Values from experiment

As measured, LiH (fcc) is found to have a density of 0.78 g/cm³.
As measured, KAlSi3O8 (orthoclase, specific gravity, natural gem) is found to have a density of 2.6 g/cm³.
AuCl (I41/amd, tetragonal) was studied experimentally, and its density equals 7.8 g/cm³.
As measured, Mg2SiO4 (powder, forsterite, X-ray density, 298 K) is found to have a density of 3.2 g/cm³.
As measured, YB6 (Pm-3m, CaB6 type, prepared by boron carbide method) is found to have a density of 3.6 g/cm³.
(NH4)2Fe(SO4)2(H2O)6 (298 K) was studied experimentally, and its density equals 1.9 g/cm³.
H2O (ice, from specific gravity, average value) was studied experimentally, and its density equals 0.91 g/cm³.
Cu (electrolytic tough pitch, commercial purity, 298 K) was studied experimentally, and its density equals 8.9 g/cm³.
As measured, ZnS (P63mc, wurtzite, 293 to 298 K) is found to have a density of 4 g/cm³.
As measured, Zr (α, 293 K) is found to have a density of 6.5 g/cm³.
As measured, Fe3O4 (Fd-3m, magnetite, approximate specific gravity) is found to have a density of 5.2 g/cm³.
Be (polycrystal, commercial-purity bar) was studied experimentally, and its density equals 1.9 g/cm³.
SiO2 (melanophlogite) was studied experimentally, and its density equals 1.9 g/cm³.
CaWO4 (I41/a, scheelite, from specific gravity) was studied experimentally, and its density equals 6.1 g/cm³.
K6Ce4(SO4)9(H2O)8 (C2/c, monoclinic, 298 K) was studied experimentally, and its density equals 3 g/cm³.
As measured, Sr2Bi2O5 is found to have a density of 6.6 g/cm³.
Cu5Si2S7 (monoclinic) was studied experimentally, and its density equals 4.1 g/cm³.
Al4.33(Si3Al)O10(OH)8 (C2, donbassite, 1a-2 polytype, natural mineral sample) was studied experimentally, and its density equals 2.6 g/cm³.
Au (rounded value, 298 K) was studied experimentally, and its density equals 19 g/cm³.
As measured, GdAlO3 (perovskite, from unit-cell volume) is found to have a density of 7.4 g/cm³.
As measured, BeAlSiO4(OH) (euclasite) is found to have a density of 3.1 g/cm³.
As measured, Tm (printed as relative density, 293 K) is found to have a density of 9.3 g/cm³.
As measured, CaSn3 (298 K) is found to have a density of 6 g/cm³.
Er2Pb3Sn3S12 (orthorhombic, calculated from X-ray cell) was studied experimentally, and its density equals 6.3 g/cm³.